Fe0.938Si0.062 (Fe-3.2 wt% Si, grain-oriented, along [111]) was studied experimentally, and its saturation magnetostriction equals -4 10⁻⁶.

Sm3Fe5O12 (Ia-3d, garnet, along [111], 298 K) was studied experimentally, and its saturation magnetostriction equals -8.5 10⁻⁶.

As measured, Fe85Ga15 (polycrystal, <001>-textured rod, along rod axis, maximum over compressive prestress, grown at 22.5 mm/h) is found to have a saturation magnetostriction of 196 10⁻⁶.

Ni0.6Zn0.4Fe2O4 (spinel) was studied experimentally, and its saturation magnetostriction equals -15 10⁻⁶.

As measured, Fe82Si18 (amorphous, film, as-deposited, rf sputtered on glass) is found to have a saturation magnetostriction of 26 10⁻⁶.

As measured, Fe (along [111], 298 K) is found to have a saturation magnetostriction of -21 10⁻⁶.

As measured, Ni98Ga2 (polycrystal, longitudinal (parallel to field), as cast, 298 K) is found to have a saturation magnetostriction of -39 10⁻⁶.

Fe72.5Ga27.5 (polycrystal, directionally grown, [001] textured, quenched from 830 C, A2 or DO3 phase) was studied experimentally, and its saturation magnetostriction equals 271 10⁻⁶.

As measured, Fe0.966Mo0.034 (along [111], 293 K) is found to have a saturation magnetostriction of -10 10⁻⁶.

As measured, Fe76.6Al1.3Si16.33N5.8 (film) is found to have a saturation magnetostriction of 0.5 10⁻⁶.

Lu3Fe5O12 (Ia-3d, garnet, along [111], 298 K) was studied experimentally, and its saturation magnetostriction equals -2.4 10⁻⁶.

As measured, (CoO)0.41(Fe2O3)0.59 (polycrystal, 298 K) is found to have a saturation magnetostriction of -90 10⁻⁶.

As measured, Co0.7Fe0.3 (bulk, peak near this composition) is found to have a saturation magnetostriction of 90 10⁻⁶.

As measured, Ni0.587Fe0.413 (furnace cooled, more nearly disordered, along [100], 298 K) is found to have a saturation magnetostriction of 21.9 10⁻⁶.

As measured, Tm3Fe5O12 (along [111], 298 K) is found to have a saturation magnetostriction of -5 10⁻⁶.

As measured, Li0.5Fe2.5O4 (inverse spinel, disordered, along [100], 298 K) is found to have a saturation magnetostriction of -14 10⁻⁶.

CuFe2O4 (spinel, depends on cooling rate) was studied experimentally, and its saturation magnetostriction equals -10 10⁻⁶.

Ni was studied experimentally, and its saturation magnetostriction equals -36 10⁻⁶.

Fe0.81Ga0.19 (polycrystal, A2, directionally grown rod, 120 mm/h, along rod axis, medium <001> texture, 46.3 MPa compressive prestress) was studied experimentally, and its saturation magnetostriction equals 135 10⁻⁶.

Fe0.933Si0.067 (3.5 wt% Si, along [100]) was studied experimentally, and its saturation magnetostriction equals 24 10⁻⁶.

As measured, Ni0.587Fe0.413 (cooled at 1.2 C/h, more nearly ordered, along [100], 298 K) is found to have a saturation magnetostriction of 21.1 10⁻⁶.

Ni was studied experimentally, and its saturation magnetostriction equals -28 10⁻⁶.

Ni3Fe (disordered fcc, atomically disordered, along [100], 298 K) was studied experimentally, and its saturation magnetostriction equals 17 10⁻⁶.

As measured, MnNi3 (Pm-3m, Cu3Au(L1_2) type, ordered, along [100], 290 K) is found to have a saturation magnetostriction of -3.7 10⁻⁶.